composition, source, linear thermal expansion coefficient [10⁻⁶/K]
"Al6Si2O13 (ceramic, mullite, bulk density 2.82 g/cm3, 298 to 773 K)", experimental, 4.2
"TiS2 (P-3m1, C6, Ti1+xS2, x near 0, along a, 298 K)", experimental, 9.6
Si (1400 K), experimental, 4.4
UAl3 (293 K), experimental, 15
"Al2O3 (R-3c, sapphire, 293 to 1273 K)", experimental, 9.2
"Al2O3 (sapphire, higher of two directional values)", experimental, 8.3
"SiC (ceramic, hot isostatically pressed, 303 to 1273 K)", experimental, 3.5
"InN (P63mc, wurtzite, in the basal plane, 190 K)", experimental, 3.4
Ge (298 K), experimental, 5.76
MgO (cubic), experimental, 11.61
"UO2 (Fm-3m, fluorite, 298 to 1773 K)", experimental, 11.3
Fe (drawn iron), experimental, 12
"Te (in the basal plane, 100 K)", experimental, 25.9
SiC, experimental, 2
W (773 K), experimental, 4.7
"U (P42/mnm, β, within β-phase range, along c)", experimental, 5
"MgO (Fm-3m, periclase)", experimental, 13
Al2O3 (sapphire), experimental, 6.7
"Ni0.437Pd0.563 (well-annealed alloy, 30 wt% Ni, 600 K)", experimental, 17.9
Fe (1173 K), experimental, 16.62
"ZnSe (F-43m, cubic)", experimental, 7.3
Fe (700 K), experimental, 15.7
Cu (523 to 648 K), experimental, 18.6
Au (300 K), experimental, 14.1